Laboratory data

Pd64Ni16P20 (amorphous, 298 K) by measurement -> bulk modulus 166 GPa
ZnCO3 by measurement -> bulk modulus 124 GPa
Cu by measurement -> bulk modulus 131 GPa
Ti0.7Nb0.3 (Im-3m, β (bcc), from single-crystal elastic constants) by measurement -> bulk modulus 118.7 GPa
Fe2SiO4 (Fd-3m, γ, spinel, isothermal, K' fitted simultaneously) by measurement -> bulk modulus 202 GPa
VCl2 by measurement -> bulk modulus 22.5 GPa
YBa2Cu3O6.78 (oxygen content roughly estimated) by measurement -> bulk modulus 115 GPa
Mg2SiO4 (ringwoodite) by measurement -> bulk modulus 185 GPa
SiC (α) by measurement -> bulk modulus 221 GPa
MgSiO3 (enstatite, 300 K) by measurement -> bulk modulus 108 GPa
Pb by measurement -> bulk modulus 45 GPa
EuO (298 K) by measurement -> bulk modulus 110 GPa
CaF2 (from single-crystal elastic constants, 293 K) by measurement -> bulk modulus 83.9 GPa
BeO (ceramic, Thermalox grade, sample density 2.84 g/cm3) by measurement -> bulk modulus 185 GPa
MgO (adiabatic) by measurement -> bulk modulus 162.3 GPa
NaBr (Fm-3m, rocksalt, isothermal, from compiled elastic constants, 298 K) by measurement -> bulk modulus 19.45 GPa
BaTiO3 (polycrystal, tetragonal, isotropic average from single-crystal data, 293 K) by measurement -> bulk modulus 177 GPa
Zr0.92Y0.16O2.08 (Fm-3m, fluorite, adiabatic, 273 K) by measurement -> bulk modulus 192 GPa
Rb6.15Si46 (clathrate, 298 K) by measurement -> bulk modulus 59 GPa
FeS2 (pyrite, adiabatic, from single-crystal constants, 298 K) by measurement -> bulk modulus 142.7 GPa
Sr by measurement -> bulk modulus 12 GPa
Mg2SiO4 (wadsleyite (beta), anhydrous, with K' = 4.3) by measurement -> bulk modulus 167 GPa
UAsSe by measurement -> bulk modulus 99 GPa
Al2O3 (corundum) by measurement -> bulk modulus 263 GPa